Some typical values of the bandgap are 0 eV for RhTa, 0 eV for TiRh, 0 eV for Rh4Sc5Si10 and 0 eV for Pb2Rh.